Task: give the experimental result for Si (for As).
Answer: diffusion prefactor D0 0.32 cm²/s

Task: give the experimental result for W (for W).
Answer: diffusion prefactor D0 0.04 cm²/s